{"formula": "Al2Si2O5(OH)4 (halloysite, 298.15 K)", "source": "experimental", "standard entropy [J/(mol K)]": 203}
{"formula": "Ca2Al2O5(H2O)8 (298 K)", "source": "experimental", "standard entropy [J/(mol K)]": 414.22}
{"formula": "VCl3 (298 K)", "source": "experimental", "standard entropy [J/(mol K)]": 130.1}
{"formula": "FeWO4 (298 K)", "source": "experimental", "standard entropy [J/(mol K)]": 131.6}
{"formula": "Ni4B3 (orthorhombic, 298 K)", "source": "experimental", "standard entropy [J/(mol K)]": 110.1}
{"formula": "CuAsS (298 K)", "source": "experimental", "standard entropy [J/(mol K)]": 109}
{"formula": "Co(OH)2 (pink form, precipitated, 298 K)", "source": "experimental", "standard entropy [J/(mol K)]": 79}
{"formula": "SiO2 (C2/c, coesite, 298 K)", "source": "experimental", "standard entropy [J/(mol K)]": 40.376}
{"formula": "HgSe (cubic, 298 K)", "source": "experimental", "standard entropy [J/(mol K)]": 100.8}
{"formula": "CdSiO3 (298 K)", "source": "experimental", "standard entropy [J/(mol K)]": 97.5}
{"formula": "Fe3C (298 K)", "source": "experimental", "standard entropy [J/(mol K)]": 104.7}
{"formula": "CaAl2SiO6 (Ca-Tschermak, calorimetric value, 298 K)", "source": "experimental", "standard entropy [J/(mol K)]": 135.3}